Experimental results

## Cr2Te3 (film, 5.5 nm thick, CVD on mica)
Experimental results
Curie temperature: 280 K

## La0.67Sr0.33MnO3 (film, 10 nm film on SrTiO3)
Experimental results
Curie temperature: 350 K